Measured properties

SrCO3 (at 589 nm, strontianite, greatest principal value) | lab-measured | refractive index 1.666